Reported measurements

| composition | reflectance [%], experimental |
|---|---|
| Cu2O (Pn-3m, at 370 nm, cuprite, natural mineral, polished section, mean value) | 34.8 |
| Cu (specular, averaged over solar spectrum, new surface) | 75 |
| Mg2SiO4 (at 589 nm, forsterite) | 6.05 |
| MnFe2O4 (Fd-3m, jacobsite, orange light, polished section, natural mineral) | 17 |
| Al (film, at 700 nm, fresh evaporated opaque film) | 89 |
| Rh (film, at 650 nm, freshly evaporated mirror coating, normal incidence) | 81.1 |
| TiO2 (I41/amd, at 546 nm, anatase, R1, higher-reflectance polarisation) | 19.5 |
| Ag (at 1000 nm, polished metal) | 96 |
| SrSO4 (at 10000 nm, celestite) | 15 |
| Cr (Im-3m, at 4000 nm, bcc) | 88 |
| CuFeS2 (I-42d, at 640 nm, chalcopyrite, R1, lower of two polarisations) | 40.7 |
| Se (at 413 nm, grey) | 40 |
| Au0.354Ag0.646 (at 541 nm, 500 fine) | 89.4 |
| Cu2S (at 640 nm, chalcocite (monoclinic, pseudo-orthorhombic)) | 28.4 |
| Al (at 200 nm, polished surface, 298 K) | 86 |
| TiO2 (I41/amd, anatase, visible light) | 20 |
| TiVO3(OH) (P21/c, at 546 nm, tivanite) | 17.4 |
| Bi (at 4000 nm, cast) | 75.2 |
| Pb3O4 (minium, in air, visible light, rounded) | 20 |
| Ti (P63/mmc, at 650 nm, hcp, 298 K) | 54 |
| Bi2Te2S (R-3m, at 640 nm, tetradymite, R2, higher of the two polarised reflectances) | 56.9 |
| MnO(OH) (at 600 nm, manganite, minimum) | 16 |
| Pb9As4S15 (at 546 nm, gratonite, in air, along c) | 36.2 |
| Bi2Te3 (tellurbismuth, white light (3050 K source), relative to pyrite 54.5%, mean over orientations, 298 K) | 61.5 |